| formula | cohesive energy [eV per atom], lab-measured |
|---|---|
| Y (hcp) | 4.39 |
| C (Fd-3m, diamond) | 7.35 |
| UO2 | 7.303 |
| Sb | 2.7 |
| K (sublimation energy) | 0.941 |
| Ti (standard enthalpy of sublimation) | 4.887 |
| I (atomisation enthalpy at 298 K, from standard state, 298 K) | 1.1065 |
| TiN (Fm-3m, NaCl type) | 6.62 |
| U (heat of atomization) | 5.42 |
| Tl (P63/mmc, hcp) | 1.85 |
| Mg (P63/mmc, hcp) | 1.53 |
| I (enthalpy of atomisation at 0 K, 0 K) | 1.111 |
| I (atomization enthalpy at 298 K, not 0 K, 298 K) | 1.1065 |
| HfC (cubic, atomization energy from thermochemical data at 298 K, 298 K) | 8.05 |
| Br (solid, 0 K) | 1.22 |
| In (298 K) | 2.54 |
| ScF3 | 5.86 |
| LiBr | 3.25 |
| Mo (heat of sublimation at 25 C, 298 K) | 6.75 |
| Si (activation energy of sublimation, not corrected to 0 K) | 4.5 |
| Ti (standard sublimation enthalpy) | 4.91 |
| Pt (298 K) | 5.85 |
| KI | 2.7 |
| Mg (sublimation energy) | 1.52 |